Laboratory data

Experiment gives Ca5B12O23(H2O)9 (at 589 nm, priceite, greatest principal value) a refractive index of 1.594.
Experiment gives GeO2 (at 589 nm, crystalline, 4-coordinated Ge, mean over crystal directions if anisotropic) a refractive index of 1.708.